## CaC2 (triclinic)
Measured results
density: 2.2 g/cm³

## TlF (Fmmm, orthorhombic)
Measured results
density: 8.23 g/cm³

## NiSO4(H2O)6 (specific gravity at 60/60 F)
Measured results
density: 2.07 g/cm³

## Sr2ZnGe2OS6 (tetragonal, X-ray density)
Measured results
density: 3.56 g/cm³

## Ca4Si3O9(OH)2 (foshagite)
Measured results
density: 2.7 g/cm³

## Mg2Si (Fm-3m, antifluorite)
Measured results
density: 1.998 g/cm³

## KEuO2 (R-3m, powder, α-NaFeO2 type, directly measured, not X-ray density)
Measured results
density: 5.47 g/cm³

## AgMg (beta', 350 K)
Measured results
density: 6.013 g/cm³

## TiOF2 (293 K)
Measured results
density: 2.92 g/cm³

## Pb0.824Tl0.176 (77 K)
Measured results
density: 11.605 g/cm³

## Cu2As2O7
Measured results
density: 4.67 g/cm³

## CdCO3 (hexagonal)
Measured results
density: 5.026 g/cm³

## TlSb2F7 (P21/c, monoclinic)
Measured results
density: 5.397 g/cm³

## Na2SO4 (Fddd, thenardite)
Measured results
density: 2.664 g/cm³

## PdHg (potarite)
Measured results
density: 14.88 g/cm³

## Nd2Si2O7 (type A (tetragonal), 293 K)
Measured results
density: 5.38 g/cm³